{"formula": "(NH4)2MoOBr5 (halogen cis to O, for Mo-Br)", "source": "experimental", "bond length [Å]": 2.55}